It takes 4.5 eV to lift an electron across the bandgap of CALGO.

CeCu3Al2 has a bandgap of 0 eV. It is a metal.